Reported measurements

| formula | refractive index, measured |
|---|---|
| Mg4Al10Si2O23 (at 589 nm, sapphirine, greatest principal value) | 1.7 |